Values from experiment

Experiment gives HfS (approximate) a melting point of 2150 °C.